Reported measurements

Cu2Mn3O8 (C2/m, monoclinic, directly measured density, not X-ray) by measurement -> density 5.23 g/cm³
Fe by measurement -> density 7.877 g/cm³
CdSiP2 (chalcopyrite) by measurement -> density 3.997 g/cm³
OsPS (P21/c, arsenopyrite type, 298 K) by measurement -> density 9.24 g/cm³
Mo2B5 (hexagonal) by measurement -> density 7.2 g/cm³
Si (diamond, 293 K) by measurement -> density 2.34 g/cm³
LiAlSi4O10 (petalite, from specific gravity) by measurement -> density 2.4 g/cm³
PbCrO4 (P21/c, crocoite) by measurement -> density 6 g/cm³
Dy2(SO4)3(H2O)8 (monoclinic) by measurement -> density 3.119 g/cm³
NaNO2 (300 K) by measurement -> density 2.1 g/cm³
MnO2 (ramsdellite) by measurement -> density 4.7 g/cm³
Ir2Sn3Se3 (rhombohedral, calculated from X-ray cell) by measurement -> density 9.054 g/cm³
ZrB2 (theoretical density) by measurement -> density 6.11 g/cm³
ZrO2 (cubic) by measurement -> density 6.2 g/cm³
PbMo6S8 (Chevrel) by measurement -> density 6.18 g/cm³
Fe2(SO4)3 (specific gravity 60/60 F, 289 K) by measurement -> density 3.097 g/cm³
CuSiO3(H2O) (dioptase, from specific gravity, gemstone) by measurement -> density 3.29 g/cm³
Po (β (rhombohedral)) by measurement -> density 9.5 g/cm³
Fe0.717Al0.283 (16 wt% Al, Alperm) by measurement -> density 6.5 g/cm³
Al2O3 (γ) by measurement -> density 3.68 g/cm³
Ba2PbO4 (tetragonal) by measurement -> density 7.34 g/cm³
C (P63/mmc, graphite, natural, pure Sri Lanka, approximate) by measurement -> density 2.25 g/cm³
MnTiO3 by measurement -> density 4.53 g/cm³
Ca4(PO4)2O (P21, monoclinic (hilgenstockite), calculated from unit cell, 298 K) by measurement -> density 3.051 g/cm³